Measured properties

Measurements on Pr3Pd20Ge6 (Fm-3m, Cr23C6 type) yield a density of 10.29 g/cm³.